Laboratory data

[experimental] SiO2 (quartz, X-cut, thickness extensional): piezoelectric coefficient e11 = 0.17 C/m²
[experimental] SiO2 (α-quartz, left-handed quartz, 293 K): piezoelectric coefficient e11 = 0.171 C/m²
[experimental] AlPO4 (berlinite): piezoelectric coefficient e11 = -0.27 C/m²